## Tl (Im-3m, β, bcc, phase stable above 230 C)
Measured results
unit cell: a = 3.88 Å

## NbN (ε, hexagonal)
Measured results
unit cell: a = 2.95 Å

## CrS (hexagonal superstructure of NiAs type)
Measured results
unit cell: c = 11.54 Å

## Na2SO4 (thenardite)
Measured results
unit cell: a = 5.86 Å, b = 12.3 Å, c = 9.82 Å

## MnAl2O4 (Fd-3m, spinel, 6% Mn on B site)
Measured results
unit cell: a = 8.22 Å

## Dy3InN (cubic)
Measured results
unit cell: a = 4.79 Å

## P (white)
Measured results
unit cell: a = 18.51 Å

## Na2Ca2Al6Si9O30(H2O)8 (mesolite)
Measured results
unit cell: a = 56.7 Å, b = 6.54 Å, c = 18.44 Å

## K6V2(PO4)4
Measured results
unit cell: a = 9.58 Å, b = 11.1 Å, c = 18.13 Å

## K1.25Pb3.5Bi7.25Se15
Measured results
unit cell: a = 17.45 Å, b = 4.2 Å, c = 21.7 Å

## MnAl6 (orthorhombic)
Measured results
unit cell: a = 6.51 Å, b = 7.57 Å, c = 8.87 Å

## Ag2MnSnS4 (monoclinic)
Measured results
unit cell: a = 6.65 Å, b = 6.94 Å, c = 10.54 Å

## Al4Cu9 (γ, cP52)
Measured results
unit cell: a = 8.71 Å

## PrBi3Ti3O12
Measured results
unit cell: a = 5.37 Å, b = 5.37 Å, c = 32.84 Å

## NaCrS2 (R-3m, α-NaFeO2 type, hexagonal axes)
Measured results
unit cell: c = 19.49 Å

## KGe (cubic)
Measured results
unit cell: a = 12.78 Å

## AlN (hexagonal)
Measured results
unit cell: a = 3.11 Å, c = 4.97 Å

## VC0.87 (Fm-3m, B1 (NaCl type))
Measured results
unit cell: a = 4.16 Å

## CdIn2Se4 (tetragonal, chalcopyrite type, second of two modifications)
Measured results
unit cell: a = 5.81 Å, c = 23.26 Å

## MnO2 (P42/mnm, pyrolusite, natural mineral from Java)
Measured results
unit cell: a = 4.42 Å

## YOs2 (P63/mmc, MgZn2 type)
Measured results
unit cell: a = 5.3 Å, c = 8.79 Å

## CrNb3Se6 (P63/mmc, powder, Co1/4NbSe2 type)
Measured results
unit cell: c = 12.57 Å

## Sm0.85Y0.15S (approximate value, collapsed metallic phase at the composition-driven transition (x about 0.15), 298 K)
Measured results
unit cell: a = 5.69 Å

## Fe3GaAs (disordered hexagonal)
Measured results
unit cell: a = 4.01 Å

## Lu2Fe17C3
Measured results
unit cell: a = 8.57 Å, c = 8.42 Å

## Mg2La8(SiO4)6O2 (P63/m, apatite)
Measured results
unit cell: a = 9.59 Å, c = 7.05 Å

## URe2 (orthorhombic, phase stable below 180 C)
Measured results
unit cell: a = 5.61 Å, b = 9.2 Å, c = 8.48 Å

## LiF
Measured results
unit cell: a = 4.03 Å

## RbSc(SO4)2 (P321, hexagonal)
Measured results
unit cell: c = 8.3 Å

## Nb0.137Ti0.76Ta0.103 (Im-3m, β (bcc))
Measured results
unit cell: a = 3.27 Å

## Cu4Fe5S8 (haycockite, orthorhombic, a and b approximately equal)
Measured results
unit cell: a = 10.71 Å, b = 10.71 Å

## Na2CsC60 (fcc, 425 K)
Measured results
unit cell: a = 14.18 Å